Values from experiment

compound, source, magnetic order
Fe2VSi, measured, antiferromagnetic
"Sm0.15Ca0.85MnO3 (P21/m, ceramic, monoclinic perovskite, C-type majority phase (95%))", measured, antiferromagnetic
"SmMo6S8 (R-3, Chevrel phase, rhombohedral)", measured, antiferromagnetic
EuTi0.99Nb0.01O3 (film), measured, antiferromagnetic
Ni50Mn45Ga5, measured, antiferromagnetic
"Mn3Pt (Pm-3m, Cu3Au type)", measured, antiferromagnetic
"Ir1.07Mn1.07Sn0.86 (F-43m, C1_b half-Heusler)", measured, ferromagnetic
HoRhO3 (orthorhombic), measured, antiferromagnetic
"La0.7Ba0.3MnO3 (Pnma, polycrystal, orthorhombic perovskite)", measured, ferromagnetic
"Rb3Mn2F7 (powder, tetragonal, K3Mn2F7 type)", measured, antiferromagnetic
Dy (below 85 K; helical between 85 and 178 K), measured, ferromagnetic
Cr2TeO6 (P42/mnm), measured, antiferromagnetic